Measured properties

Measurements on TlH2PO4 (β, monoclinic) yield a density of 4.7 g/cm³.

Measurements on Mn3Al2Si3O12 (Ia-3d, spessartite garnet, from specific gravity) yield a density of 4.2 g/cm³.